Values from experiment

composition & method & resistivity [μΩ cm] \\
\hline
Rh (293 K) & experiment & 4.7 \\
Lu (residual resistivity subtracted, 295 K) & experiment & 53 \\
Fe0.612Ni0.388 (303 K) & experiment & 65.6 \\
Ag (bulk pure metal, 295 K) & experiment & 1.6 \\
IrO2 (film, lowest value reached in thin films) & experiment & 37 \\
In (ideal resistivity, 295 K) & experiment & 8.83 \\
Ni0.5Mn0.5 (film, antiferromagnetic thin film, about 350 A thick, 298 K) & experiment & 210 \\
Cu (pure, 293 K) & experiment & 1.69 \\
Ag (293 K) & experiment & 1.628 \\
LaTe (Fm-3m, NaCl type) & experiment & 50 \\
Mo4O11 (η, monoclinic, along a*, 300 K) & experiment & 44000 \\
Ni0.435Fe0.498V0.067 (composition converted from weight percent, balance Fe) & experiment & 91 \\
Os (hexagonal close packed, 293 K) & experiment & 9.5 \\
Pb (conductivity, pure, 373 K) & experiment & 27.9 \\
Sn (β, tetragonal, 293 K) & experiment & 11 \\
Na (conductivity, 273 K) & experiment & 4.48 \\
Pt0.826Rh0.174 (polycrystal, 10 wt% Rh, annealed wire, 77 K) & experiment & 11.9 \\
Cu (annealed, mean value, 291 K) & experiment & 1.59 \\
YBa2Cu2.7Fe0.3O7 (ceramic, sintered bar, approximate value, oxygen content about 7, 298 K) & experiment & 1700 \\
Sc (293 K) & experiment & 46.8 \\
Pb (273 K) & experiment & 19.14 \\
Ni (350 K) & experiment & 9.34 \\
Zn (373 K) & experiment & 7.9 \\
Be (773 K) & experiment & 21.8 \\